{"formula": "MgAl2O4 (Fd-3m, at 623 nm, spinel)", "source": "lab-measured", "refractive index": 1.7161}